Reported measurements

In the laboratory, NH4H2PO4 (ordinary index, in the basal plane) shows a refractive index of 1.53. In the laboratory, BeAl2O4 (at 589 nm, chrysoberyl, middle principal value) shows a refractive index of 1.734. In the laboratory, Fe3Si4O10(OH)2 (at 589 nm, minnesotaite, synthetic, middle principal value) shows a refractive index of 1.618. In the laboratory, NaCl (at 2000 nm) shows a refractive index of 1.5267.